compound, source, standard entropy [J/(mol K)]
ZnI2 (298 K), experimental, 161.2
"Fe2B (tetragonal, 298 K)", experimental, 51.7
"Hg2SO4 (monoclinic, 298 K)", experimental, 200.7
Cu2O (298.15 K), experimental, 92.52
AlBr3 (298 K), experimental, 180.3
"PbO (Pca21, massicot, orthorhombic, 298 K)", experimental, 67.4
Hg2I2 (298 K), experimental, 239.3
K2SO4 (298 K), experimental, 177